Experimental results

Si (very lightly doped limit, 300 K) by measurement -> electron mobility 1500 cm²/(V s)
Ge0.07GaN (P63mc, film, 2.1e+17 carriers per cm³, wurtzite, n-type, sputtered at 200 C, N-deficient, Hall) by measurement -> electron mobility 17 cm²/(V s)
GaN (n-type, low-field) by measurement -> electron mobility 1000 cm²/(V s)
GaAs0.99Sb0.01 (film, 4.7e+16 carriers per cm³, vapour-grown epitaxial single crystal, 300 K) by measurement -> electron mobility 3840 cm²/(V s)
InP (n-type, S or Sn doped, Czochralski wafer) by measurement -> electron mobility 1000 cm²/(V s)
SnO2 (film, 3.2e+20 carriers per cm³, Sb-doped, 500 nm film on fused quartz, Hall) by measurement -> electron mobility 6.5 cm²/(V s)
InSe (298 K) by measurement -> electron mobility 900 cm²/(V s)
CdTe (film, device-grade material) by measurement -> electron mobility 800 cm²/(V s)
SiC (P63mc, 6H, maximum value, 300 K) by measurement -> electron mobility 360 cm²/(V s)
V2O5 (along c, Hall, 328 K) by measurement -> electron mobility 0.035 cm²/(V s)
GaAs (2.6e+17 carriers per cm³, n-type, Bridgman-grown, mainly silicon contaminated, 300 K) by measurement -> electron mobility 3700 cm²/(V s)
SrTiO3 (n-type, oxygen-deficient (reduced), 298 K) by measurement -> electron mobility 6 cm²/(V s)
SnO2 (film, doped with 1.5 mole % Sb, spray hydrolysis at 700 C, Hall) by measurement -> electron mobility 20 cm²/(V s)
SiC (F-43m, 3C, donor doping 1e16 cm-3) by measurement -> electron mobility 750 cm²/(V s)
InN (film, 1e+20 carriers per cm³, zincblende, n-type, plasma-assisted MBE on GaAs) by measurement -> electron mobility 220 cm²/(V s)
Ba0.96La0.04SnO3 (perovskite, n-type, 4% La-doped) by measurement -> electron mobility 300 cm²/(V s)
ZnO (film, hexagonal, 3% B doped, n-type, spray-pyrolysed polycrystalline film, Hall, 298 K) by measurement -> electron mobility 13.41 cm²/(V s)
GaAs (pure material, phonon-limited, 300 K) by measurement -> electron mobility 8500 cm²/(V s)
Ga0.47In0.53As (film, 3.2e+14 carriers per cm³, undoped n-type, LPE layer, 77 K) by measurement -> electron mobility 70000 cm²/(V s)
Cs2SnI6 (Fm-3m, film, 4.9e+15 carriers per cm³, polycrystalline 1.5 um film, SnI4 vapour-treated at 300 C) by measurement -> electron mobility 11.24 cm²/(V s)
InP (2e+17 carriers per cm³, n-type) by measurement -> electron mobility 1150 cm²/(V s)
SiC (P63mc, film, 4H, n-type epilayer, N donors 4e16 cm-3, Hall, 77 K) by measurement -> electron mobility 11000 cm²/(V s)
CdS (purest available material, drift, 300 K) by measurement -> electron mobility 340 cm²/(V s)
AgBr (photoelectrons, purest crystal used, 4.2 K) by measurement -> electron mobility 350000 cm²/(V s)
InAs (1.5e+17 carriers per cm³, 77 K) by measurement -> electron mobility 24100 cm²/(V s)
SnO2 (approximate, heavily doped n-type, 298 K) by measurement -> electron mobility 50 cm²/(V s)
InAs (298 K) by measurement -> electron mobility 40000 cm²/(V s)
GaP (low-field) by measurement -> electron mobility 160 cm²/(V s)
ZnGa2O4 (Fd-3m, 1.2e+19 carriers per cm³, spinel, highest measured value, n-type, 298 K) by measurement -> electron mobility 107 cm²/(V s)
PbTe (Fm-3m, NaCl type) by measurement -> electron mobility 1400 cm²/(V s)
Pb0.8Sn0.2Te (5e+16 carriers per cm³, n-type, 77 K) by measurement -> electron mobility 22000 cm²/(V s)
Ba7.98Ga15.65Cu0.125Sn30.02 (I-43m, 4.5e+19 carriers per cm³, type-VIII clathrate, n-type, Hall, 300 K) by measurement -> electron mobility 60.8 cm²/(V s)